| formula | heat capacity [J/(mol K)], measured |
|---|---|
| Au (mean over 0-100 C, 273 to 373 K) | 25 |
| Nb (mean over 0 to 100 C, 273 to 373 K) | 25 |
| Ti (polycrystal, commercially pure grade 1/2) | 25 |
| Cu0.65Zn0.35 | 24 |
| Nd (hexagonal, 293 K) | 27 |
| ScBr3 (298.15 K) | 95 |
| Ca (α fcc, 298 K) | 25 |
| Zn | 26 |